compound	Vickers hardness (experimental) [GPa]
Zr0.97Y0.06O2.03 (ceramic, tetragonal, 100 N load, Y-TZP with 3 mol% Y2O3, second material, 298 K)	13.6
La2CuO4 (load 0.15 N, 300 K)	7.5
Re (hexagonal)	2.45
Tm	0.52